Reported measurements

Task: give the experimental result for K2MnO4 (296 K).
Answer: density 2.8 g/cm³

Task: give the experimental result for MgCO3 (hexagonal, 293 K).
Answer: density 2.96 g/cm³

Q: What density has been measured for Mg3Si2O5(OH)4 (chrysotile)?
A: 2.55 g/cm³.

Task: give the experimental result for B (rhombohedral, 298 K).
Answer: density 2.47 g/cm³